Measured properties

| compound | unit cell, measured |
|---|---|
| Nb (Im-3m, bcc) | a = 3.302 Å |
| Fe2W (P63/mmc, C14 (MgZn2 type)) | a = 4.74 Å, c = 7.73 Å |
| PrH3 (fcc) | a = 5.486 Å |
| Ba5Nb4O15 (Ba5Ta4O15 type) | a = 5.79 Å, c = 11.75 Å |
| Ca5(PO4)3OH (powder, apatite, precipitated, may contain lattice water) | a = 9.438 Å, c = 6.885 Å |
| NbCrGe (Laves phase) | a = 4.949 Å |
| Pd0.9Rh0.1 (powder, fcc, 298 K) | a = 3.881 Å |
| KCrF5 (hexagonal) | a = 8.739 Å, c = 5.226 Å |
| CuPb4(SO4)O2(OH)4(H2O) (elyite) | b = 11.536 Å |
| Ag2Pb22Sb20S53 (tubulite, monoclinic) | a = 4.132 Å, b = 43.1 Å, c = 27.4 Å |
| LaGa2 (P6/mmm, C32) | a = 4.32 Å, c = 4.427 Å |
| BiPO4 (CePO4 type (hexagonal)) | a = 6.97 Å, c = 6.47 Å |
| PrMnO3 (orthorhombic, Pnma setting) | b = 7.665 Å, c = 5.462 Å |
| RbCl (cF8) | a = 6.58 Å |
| Mg2Ga (P-62c) | a = 7.794 Å, c = 6.893 Å |
| Hf0.008Zr0.992TiO4 (ceramic, high-temperature form, α-PbO2 type, quenched from 1300 C) | a = 4.802 Å, b = 5.475 Å, c = 5.031 Å |